| Compound | Bandgap (eV) |
|---|---|
| Tl2SnS3 | 1.44 |
| Tl2Ge2Se5 | 2.0 |